Values from experiment

- Y3Co8Cu3B4 (mean moment per Co atom): saturation moment per atom (measured) 0.018 μB
- La0.95Ca0.05MnO3 (R-3c, polycrystal, rhombohedral perovskite, 10 K): saturation moment per atom (measured) 0.22 μB